Experimental results

KFe(SO4)2(H2O) (at 589 nm, krausite, greatest principal value) by measurement -> refractive index 1.722